Experimental results

formula	transition pressure (experimental) [GPa]
Tb4O7 (cubic fluorite, to probably cotunnite-type orthorhombic, approximate)	27
MgSiO3 (R-3, ilmenite, to orthorhombic perovskite structure, approximate)	20
KHSO4 (III, to phase IV, 389.6 K)	0.2942
InSb (F-43m, zincblende)	2.2
Cs (Cs I, to Cs II (fcc))	2.3
Ti (under shock)	9.4
CdSe (hexagonal, to cubic high-pressure structure, approximate)	3
CsMnO4 (I, to II, 473 K)	0.94